Table 6. Band gap of some solids
Material	E_g (eV)
CuAlS₂	3.5
Tl₂GeS₃	2.3
AgPbSbS₃	1.5
K₄GeP₄S₁₂	3.0